Experimental results

Experiment gives Ge (Fd-3m, diamond, 300 K) a temperature slope of the gap of -0.37 meV/K. Experiment gives GaAs (300 K) a temperature slope of the gap of -0.49 meV/K. Experiments find that CdInS2 (tetragonal (β), conductivity and Hall coefficient) has a temperature slope of the gap of -0.143 meV/K. Experiment gives Gd2(MoO4)3 (paraelectric phase, above 432 K, optical absorption edge) a temperature slope of the gap of -0.86 meV/K.